Measured properties

According to lab measurements, NiO has a cohesive energy of 915 kJ/mol.

According to lab measurements, Pt (fcc, 0 K) has a cohesive energy of 564 kJ/mol.

In the laboratory, Th (atomisation enthalpy at 298 K, 298 K) shows a cohesive energy of 598.3 kJ/mol.

In the laboratory, Ba (atomisation enthalpy at 298 K from standard-state element, 298 K) shows a cohesive energy of 179.1 kJ/mol.

In the laboratory, Tc (standard enthalpy of atomisation, 298 K) shows a cohesive energy of 677 kJ/mol.

According to lab measurements, Ag (standard enthalpy of atomisation) has a cohesive energy of 284.9 kJ/mol.

According to lab measurements, V (enthalpy of atomization at 298 K, from standard state, 298 K) has a cohesive energy of 514.2 kJ/mol.

According to lab measurements, La (enthalpy of atomisation) has a cohesive energy of 431 kJ/mol.

According to lab measurements, Cr (standard atomisation enthalpy) has a cohesive energy of 398 kJ/mol.

According to lab measurements, Co (standard enthalpy of atomization) has a cohesive energy of 439 kJ/mol.

In the laboratory, Rh (ccp, atomization enthalpy at 298.15 K, not 0 K, 298.15 K) shows a cohesive energy of 556.5 kJ/mol.

In the laboratory, Ba (atomisation enthalpy) shows a cohesive energy of 176 kJ/mol.